composition	bond length (lab-measured) [Å]
CuBr2(NH3)2 (β, cubic, for Cu-Br)	2.876
SrF2 (fluorite, for Sr-F)	2.5
P2O5 (amorphous, terminal bond, for P-O)	1.432
Fe (for Fe-Fe)	2.5
(TaSe4)2I (I422, tetragonal, Ta I site, shortest Ta-Se, for Ta-Se)	2.623
Co3(PO4)2(H2O)1 (mean over PO4 tetrahedra, for P-O)	1.532
Zn4S(Be3Si3O12) (helvite, for Zn-S)	2.346
Na4P2O7(H2O)10 (average, terminal O, for P-O)	1.51
Cs7Ni4F15 (P21/c, M-F within face-sharing octahedra, for Ni-F)	2.037
Co3(AsO4)2 (P21/c, shortest As-O at As(2) site, for As-O)	1.681
HoB2 (P6/mmm, AlB2 type, shortest metal-boron distance, from lattice constants, for Ho-B)	2.685
Ru2Sn3 (chimney-ladder, tP20, for Ru-Sn)	2.59
Mg2SiO4 (β-spinel, average distance, for Mg-O)	2.08
MoTe2 (CdX2 type, for Mo-Te)	2.716
Ni(NO2)2(NH3)4 (longer of two N-O bonds, for N-O)	1.255
Ca(OH)2 (P-3m1, Cd(OH)2 type, for O-H, 293 K)	0.936
HfO2 (Fm-3m, fluorite structure, for Hf-O)	2.21
Pu5Ru3 (I4/mcm, W5Si3 type, shortest, for Pu-Ru)	2.82
EuAgAs (P63/mmc, Ni2In type, for Ag-Eu)	3.3
Na2CsC60 (Pa-3, primitive cubic, 6:6 and 6:5 bonds equal within error, for C-C)	1.43
(NH4)2CuCl4 (Cmce, shorter in-plane Cu-Cl distance, for Cu-Cl)	2.3
Ca3Si3O9 (wollastonite-Tc, average over silicate tetrahedra, refined structure, for Si-O)	1.624
La1.85Sr0.15CuO4 (in-plane Cu-O bond, taken as a/2, for Cu-O, in the basal plane)	1.9
MnCl2(N2H4)2 (for Mn-Cl)	2.57